formula & method & unit cell \\
\hline
TlBa2Ca3Cu4O11 (Tl1234, tetragonal) & experiment & a = 3.85 Å, c = 19.1 Å \\
SrMoO4 (I41/a, scheelite) & experiment & a = 5.36 Å, c = 11.94 Å \\
VS (P63/mmc, NiAs type (B8)) & experiment & a = 3.36 Å, c = 5.81 Å \\
ZnGa2Se4 (I-4, defect chalcopyrite, structure assignment uncertain, 298 K) & experiment & a = 5.5 Å, c = 10.99 Å \\
Nd0.1Gd0.9Al3(BO3)4 & experiment & a = 9.3 Å, c = 7.26 Å \\
CeO1.812 (rhombohedral, fluorite-related, equivalent hexagonal subcell of fluorite-related structure, 298 K) & experiment & a = 3.89 Å, c = 9.53 Å \\
SiO2 (α-quartz, 300 K) & experiment & a = 4.91 Å, c = 5.41 Å \\
ThNi5 (P6/mmm, CaCu5 type) & experiment & c = 4.01 Å \\
CuYbPbSe3 (orthorhombic) & experiment & b = 4.04 Å \\
Np (γ, bcc) & experiment & a = 3.52 Å \\
I10Si44 (Pm-3n, type I clathrate) & experiment & a = 10.42 Å \\
VO1.97F0.03 (P42/mnm, rutile) & experiment & a = 4.55 Å, c = 2.85 Å \\
Ti3Cu (L1a) & experiment & a = 4.17 Å, c = 3.6 Å \\
Sr2NiTeO6 (monoclinic distorted perovskite) & experiment & a = 9.65 Å \\
LaSbTe (orthorhombic) & experiment & a = 4.44 Å, b = 4.39 Å, c = 9.33 Å \\
Rh20Si13 (P63/m, Rh20Si13 type) & experiment & a = 11.85 Å, c = 3.62 Å \\
ZnF2(Pb5(CrO4)3SiO4)2 (hemihedrite) & experiment & a = 9.5 Å, b = 11.44 Å, c = 10.84 Å \\
Zr (α, hP2, 298 K) & experiment & a = 3.23 Å, c = 5.15 Å \\
Pb3Sc(PO4)3 (I-43d, powder, eulytite) & experiment & a = 10.22 Å \\
Nd0.025Ba1.95Na0.975Nb5O15 & experiment & a = 12.45 Å, c = 3.99 Å \\
Ru (cph) & experiment & a = 2.71 Å \\
Y(Si0.5W0.5)O4 (I41/a, scheelite type) & experiment & a = 5 Å, c = 11.09 Å \\
Ge (Fd-3m, diamond) & experiment & a = 5.65 Å \\
Si5.51Al0.49O0.49N7.51 (ceramic, β-SiAlON, phase in hot-pressed SiAlON/BAS ceramic, z from source) & experiment & a = 7.62 Å, c = 2.92 Å \\